According to lab measurements, Tl2Ba2CaCu2O8 (Tl-2212) has a superconducting temperature of 110 K.
According to lab measurements, (Nd0.7Ce0.1Sr0.2)2CuO4 (ceramic, T*, oxygen content 4-y) has a superconducting temperature of 23 K.
In the laboratory, Bi4O4S3 (polycrystal, zero resistance) shows a superconducting temperature of 4.6 K.
In the laboratory, C8K (grafoil graphite host) shows a superconducting temperature of 0.125 K.
In the laboratory, Nb3Sn (before irradiation) shows a superconducting temperature of 17.9 K.
In the laboratory, EuBa2Cu3O7 shows a superconducting temperature of 95 K.
According to lab measurements, Ga (film, γ, fine-grained film deposited in oxygen, tentative phase assignment) has a superconducting temperature of 7.9 K.
In the laboratory, CsC4 (synthesized under high pressure) shows a superconducting temperature of 6 K.